Experimental results

- Th7Fe3 (P63mc, Th7Fe3 type): unit cell (measured) a = 9.85 Å, c = 6.15 Å
- LiFePO4F (tavorite): unit cell (measured) a = 5.15 Å, b = 5.3 Å, c = 7.5 Å
- PbBi2S4 (galenobismuthite): unit cell (measured) a = 11.79 Å, b = 4.1 Å, c = 14.59 Å
- Cr2CoO4 (spinel): unit cell (measured) a = 8.34 Å
- CeO1.812 (rhombohedral, hexagonal axes): unit cell (measured) a = 3.89 Å, c = 9.54 Å
- (NH4)2PtCl6 (Fm-3m, K2PtCl6 type): unit cell (measured) a = 9.83 Å
- Zn2SiO4 (triclinic high-temperature form, high-temperature form, above 1400 C): unit cell (measured) a = 5.1 Å, b = 9.94 Å, c = 15.9 Å
- PdMnSb (F-43m, C1_b half-Heusler, 298 K): unit cell (measured) a = 6.25 Å
- Pb(OH)2 (hexagonal): unit cell (measured) c = 14.7 Å
- Cs2Hg2USe5 (monoclinic, 153 K): unit cell (measured) a = 10.28 Å, b = 4.3 Å, c = 15.43 Å
- Ca3Li0.275Nb1.775Ga2.95O12 (Ia-3d, garnet, fiber crystal, melt composition): unit cell (measured) a = 12.54 Å
- PrFe2Ga8 (CeFe2Al8 type): unit cell (measured) a = 12.47 Å, b = 14.29 Å, c = 4.08 Å
- NpPd3 (Pm-3m, AuCu3 type): unit cell (measured) a = 4.09 Å
- Ni(OH)Cl (R-3m, CdCl2 type): unit cell (measured) a = 3.27 Å, c = 16.99 Å
- Ag2Se (Im-3m, β, 443 K): unit cell (measured) a = 4.99 Å
- Al2Si2O5(OH)4 (kaolinite): unit cell (measured) a = 5.14 Å, b = 8.93 Å, c = 7.37 Å
- AgLuSe2 (orthorhombic, AgErSe2 type): unit cell (measured) a = 4.17 Å, b = 6.74 Å, c = 13.57 Å
- Ho2Ni12P7 (P-6, Zr2Fe12P7 type): unit cell (measured) a = 9.06 Å, c = 3.67 Å
- RuSr2GdCu2O8 (P4/mbm, oxygen-deficient): unit cell (measured) c = 11.53 Å
- Al2O3 (sapphire): unit cell (measured) a = 4.76 Å
- AgI (F-43m, miersite, sphalerite type, 298 K): unit cell (measured) a = 6.5 Å
- HBr (low-temperature, face-centred orthorhombic, Bb21m, deuterated (DBr), 84 K): unit cell (measured) a = 5.44 Å, b = 5.61 Å, c = 6.12 Å
- FeAsS (arsenopyrite): unit cell (measured) a = 5.74 Å, b = 5.67 Å, c = 5.77 Å
- NiSO4(H2O)7 (NiSO4.7H2O type): unit cell (measured) a = 11.8 Å, b = 12 Å, c = 6.8 Å
- NdTe3 (NdTe3 type (oC16)): unit cell (measured) a = 4.35 Å, b = 25.8 Å, c = 4.35 Å
- DyGaSe3 (orthorhombic): unit cell (measured) a = 15.93 Å, b = 7.03 Å, c = 3.9 Å
- KAlFe(CN)6 (Fm-3m, powder, Prussian blue analogue, face-centred cubic, composition inferred, not analysed): unit cell (measured) a = 10.18 Å
- LaNi4.5Fe0.5 (P6/mmm, CaCu5 type): unit cell (measured) a = 5.04 Å, c = 4 Å
- CrVO4 (CrVO4-type): unit cell (measured) a = 5.57 Å, b = 8.21 Å, c = 5.98 Å
- Nb4Co4Si7 (I4/mmm, Co4Zr4Ge7 type): unit cell (measured) a = 12.56 Å, c = 4.98 Å
- CdTl4(P3O9)2: unit cell (measured) a = 7.32 Å, c = 19.81 Å
- Fe11S12 (intermediate pyrrhotite 6C, hexagonal): unit cell (measured) a = 6.89 Å, c = 34.48 Å